The band gap is 0 eV for PdSi, 0 eV for Na2Ba6Si46, 0.86 eV for Ge0.8Si0.2 and 3.27 eV for Na2In2SiS6.